Laboratory data

[experimental] Nd2S3 (α, Curie-Weiss fit above 100 K, for Nd, along b, 100 to 300 K): effective paramagnetic moment = 3.8 μB
[experimental] Nd2(SO4)3(H2O)8 (from room-temperature susceptibility, Curie law without Weiss constant, for Nd, 298 K): effective paramagnetic moment = 3.6 μB
[experimental] Rb2ReOCl5 (room-temperature value, spin pairing, for Re, 298 K): effective paramagnetic moment = 0.52 μB
[experimental] URh2Ge2 (for U, along c): effective paramagnetic moment = 3 μB
[experimental] Gd2O2Bi (polycrystal, for Gd): effective paramagnetic moment = 7.9 μB
[experimental] Rb2RhF6 (for Rh, 295 K): effective paramagnetic moment = 2 μB
[experimental] CeCd2 (P6/mmm, AlB2 type, for Ce): effective paramagnetic moment = 2.2 μB
[experimental] Zn0.999981Mn0.000019 (polycrystal, 19 ppm Mn, further annealed 24 h at 400 C, for Mn): effective paramagnetic moment = 5.3 μB
[experimental] La2TiCuO6 (for Cu): effective paramagnetic moment = 1.8 μB
[experimental] RbNiCl3 (P63/mmc, for Ni, 293 K): effective paramagnetic moment = 3.3 μB
[experimental] K4Fe(CN)6 (low-spin d6, only temperature-independent paramagnetism, for Fe, 90 K): effective paramagnetic moment = 0.16 μB
[experimental] AgF2 (for Ag, 298 K): effective paramagnetic moment = 2 μB
[experimental] Cs2CoCl4 (for Co, along principal axis 2, 296.8 K): effective paramagnetic moment = 4.5 μB
[experimental] CsMn4Cl9 (solid state, for Mn): effective paramagnetic moment = 5.7 μB
[experimental] K2RuCl5 (temperature-dependent, Ru-Ru interaction in chloro-bridged dimer, for Ru, 300 K): effective paramagnetic moment = 1.6 μB
[experimental] Dy0.6Ho0.4Al2 (average per rare-earth atom): effective paramagnetic moment = 11 μB